Values from experiment

According to lab measurements, U (Cmcm, α (orthorhombic), phase stable from ambient to 667 C) has a density of 19 g/cm³.
In the laboratory, Be3Al2Si6O18 (beryl, approximate average for gem material, from specific gravity) shows a density of 2.7 g/cm³.
In the laboratory, PuO2 (theoretical full density) shows a density of 11 g/cm³.
In the laboratory, BaTiO3 (tetragonal) shows a density of 6 g/cm³.
According to lab measurements, NdCl3(H2O)6 has a density of 2.3 g/cm³.
According to lab measurements, Zr (polycrystal, hcp, 97.6% purity, textured) has a density of 6.6 g/cm³.
In the laboratory, RaCl2 (Pnma) shows a density of 4.9 g/cm³.
In the laboratory, Li2BeSiO4 (Pc, liberite) shows a density of 2.7 g/cm³.
According to lab measurements, Ge (cubic (FCC lattice)) has a density of 5.3 g/cm³.
According to lab measurements, W2B (tetragonal, theoretical (X-ray) density) has a density of 17 g/cm³.
According to lab measurements, Rh2O3 has a density of 8.2 g/cm³.
According to lab measurements, SrCl2(H2O)2 has a density of 2.7 g/cm³.